composition, source, refractive index
"ZnSe (film, at 550 nm)", experimental, 2.6
"Cu2SO5 (C2/m, at 589 nm, dolerophanite, greatest principal value)", experimental, 1.9
"Al2SiO5 (at 589 nm, andalusite, gem material, Brazil and Ceylon, least principal value)", experimental, 1.6
"Ca2Mn2(OH)4B4O7(OH)2 (Pbam, at 589 nm, roweite, greatest principal value)", experimental, 1.7